compound & method & Seebeck coefficient [μV/K] \\
\hline
LiRh2O4 (Fd-3m, cubic spinel, 800 K) & experiment & 80 \\
CoCrFeNi & experiment & 1 \\